Reported measurements

Experiment gives CuInTe2 (density-of-states, donor degeneracy factor 1/2 assumed) an electron mass of 0.155 m_e.
Experiment gives GaAs (Gamma valley) an electron mass of 0.0665 m_e.
Experiment gives SiC (P63mc, 4H, along M-Gamma) an electron mass of 0.58 m_e.
Experiments find that Pb0.8Sn0.2Te (Fm-3m, NaCl type, transverse, 4.2 K) has an electron mass of 0.011 m_e.